formula & method & refractive index \\
\hline
Y3Al5O12 (at 3800 nm, YAG) & experiment & 1.8 \\
NaNO3 (typical value, in the basal plane) & experiment & 1.6 \\
ZrSiO4 (zircon, approximate mean index) & experiment & 2 \\
Ca3Cr2(SiO4)3 (Ia-3d, at 589 nm, uvarovite, natural gem) & experiment & 1.9 \\